Experiments find that ZnO (direct, approximate, 298 K) has a band gap of 3.4 eV.

Experiment gives ZnO (hexagonal) a band gap of 3.2 eV.

Experiments find that AgBr (indirect) has a band gap of 2.7 eV.

Experiment gives ZnS (low temperature) a band gap of 3.8 eV.